| composition | density [g/cm³], measured |
|---|---|
| HgS (cinnabar, typical value for natural mineral) | 8.2 |
| Ca2Mn2Si4O11(OH)4(H2O)2 (ruizite, calculated from X-ray cell) | 2.9 |
| MnAl(PO3OH)2(OH)(H2O)6 (sinkankasite, triclinic, calculated from X-ray cell) | 2.2 |
| Se (α) | 4.5 |
| Cu (hard-drawn wire, 293 K) | 9 |
| Mn2GeO4 (Imma, β, modified spinel) | 5.1 |
| V7S8 (P3221, eliopoulosite, natural, about 6% Ni, Fe, Co, Mo for V) | 4.5 |
| Sr(Zn0.33Ta0.67)O3 (perovskite-type) | 7.2 |